Values from experiment

Researchers measured Nb0.35Ti0.60Ta0.05 (bcc) and found that its superconducting temperature is 9.2 K.
When K0.05MoO2 (P21/c, polycrystal, oxygen-deficient) is measured, the superconducting temperature is 4 K.
When NbTi is measured, the superconducting temperature is 9 K.
When B2RuY (Pnma, oP16 (B2LuRu type)) is measured, the superconducting temperature is 7.8 K.
Researchers measured YMo6S8 and found that its superconducting temperature is 2.1 K.
Researchers measured Bi1.6Pb0.3Mo0.1Sr2Ca2Cu3O10 (ceramic, 2223, nominal cation composition, oxygen content not determined) and found that its superconducting temperature is 109 K.
When Nb4Ge (Pm-3n, A-15, approximate composition, near-equilibrium melt-grown) is measured, the superconducting temperature is 6.3 K.
When NbN is measured, the superconducting temperature is 17 K.
Researchers measured LaMo6S8 (PbMo6S8 type) and found that its superconducting temperature is 7.1 K.
When Ir (Fm-3m, fcc) is measured, the superconducting temperature is 0.1 K.
Researchers measured V3Ge (A-15) and found that its superconducting temperature is 6 K.
Researchers measured W3O (film) and found that its superconducting temperature is 3.4 K.